compound, source, magnetic order
CuBr2, lab-measured, antiferromagnetic
Tb0.66Y0.34Sb (MnO-type magnetic structure), lab-measured, antiferromagnetic
CoF2, lab-measured, antiferromagnetic
SrSm2Fe2O7, lab-measured, antiferromagnetic
La0.67Sr0.33MnO3 (x about 1/3), lab-measured, ferromagnetic
"GdCu2In (Fm-3m, L2_1 Heusler)", lab-measured, antiferromagnetic
"CeCu2Si2 (I4/mmm, ThCr2Si2 type, incommensurate spin-density wave; S-type crystals are superconducting and paramagnetic instead)", lab-measured, antiferromagnetic
SrRuO3 (distorted perovskite), lab-measured, ferromagnetic
Ni, lab-measured, ferromagnetic
"Cu0.37Mn0.83Al0.80 (Pm-3m, κ, CsCl type)", lab-measured, ferrimagnetic
EuPb3, lab-measured, antiferromagnetic
"Ba3NbFe3Si2O14 (langasite, helical, spin-frustrated)", lab-measured, antiferromagnetic
"NdFe10SiC0.5 (I41/amd, BaCd11 type)", lab-measured, ferromagnetic
"Y3Fe5O12 (Ia-3d, garnet)", lab-measured, ferrimagnetic
"EuVO3 (orthorhombic, canted)", lab-measured, antiferromagnetic
"MnF3 (monoclinic, A-type)", lab-measured, antiferromagnetic
Mn (at low temperatures), lab-measured, antiferromagnetic
(NH4)2CuF4, lab-measured, ferromagnetic
"ZnFeF5(H2O)2 (1D, 1.5 K)", lab-measured, antiferromagnetic
DySb, lab-measured, antiferromagnetic
CrO2 (rutile type), lab-measured, ferromagnetic
"CeB6 (phase III, zero field, double-k noncollinear structure)", lab-measured, antiferromagnetic
Co2FeSi (Heusler), lab-measured, ferromagnetic
NiZrF6(H2O)6, lab-measured, ferromagnetic